TiNiSn (polycrystal, half-Heusler, approximate, total, arc melted and annealed, 298 K) | experimental | thermal conductivity 8 W/(m K)
Al2O3 (ceramic) | experimental | thermal conductivity 27 W/(m K)
Cu (film, plating) | experimental | thermal conductivity 384 W/(m K)
Pb (100 K) | experimental | thermal conductivity 39.7 W/(m K)
Cu (oxygen-free, as rolled) | experimental | thermal conductivity 391 W/(m K)
SiC (ceramic, α, sintered, density 3.10 g/cm3, 298 K) | experimental | thermal conductivity 125 W/(m K)
Fe (approximate, near room temperature, 298 K) | experimental | thermal conductivity 73 W/(m K)
Cd (173 K) | experimental | thermal conductivity 100 W/(m K)